Researchers measured VOBr (FeOCl type, along a, 78 to 300 K) and found that its linear thermal expansion coefficient is 6.7 10⁻⁶/K. When AlPO4 (AlPO4-17, mean over range, average for anisotropic material, 18 to 300 K) is measured, the linear thermal expansion coefficient is -11.7 10⁻⁶/K. Researchers measured HfC0.71 (298 to 1273 K) and found that its linear thermal expansion coefficient is 7.13 10⁻⁶/K. Researchers measured SiO2 (amorphous, vitreous silica, 500 K) and found that its linear thermal expansion coefficient is 0.56 10⁻⁶/K.